Values from experiment

- U3Si (273 K): resistivity (measured) 58 μΩ cm